Ba by measurement -> Grüneisen parameter 1.1
BaF2 (Fm-3m, fluorite, 298 K) by measurement -> Grüneisen parameter 1.797
KCl (Fm-3m, rock salt, 298 K) by measurement -> Grüneisen parameter 1.373
Dy by measurement -> Grüneisen parameter 0.8
NaCl (at zero pressure, from compression data analysis, 300 K) by measurement -> Grüneisen parameter 1.62
KCl (polycrystal, low-temperature limit) by measurement -> Grüneisen parameter 0.32
KF (298 K) by measurement -> Grüneisen parameter 1.45
Mo (derived from expansion, compressibility and heat capacity) by measurement -> Grüneisen parameter 1.57
RbBr (Fm-3m, NaCl structure, 298 K) by measurement -> Grüneisen parameter 1.43
Bi by measurement -> Grüneisen parameter 1
Be by measurement -> Grüneisen parameter 1.2
Cu by measurement -> Grüneisen parameter 2.04
SrTiO3 (thermodynamic gamma) by measurement -> Grüneisen parameter 1.63
LiI (Fm-3m, NaCl structure) by measurement -> Grüneisen parameter 2.19
SiO2 (P42/mnm, stishovite, Hill average from single-crystal constants, 298 K) by measurement -> Grüneisen parameter 1.273
Mg0.8Fe1.2SiO4 (Fd-3m, spinel, thermal gamma from thermochemical data) by measurement -> Grüneisen parameter 1.23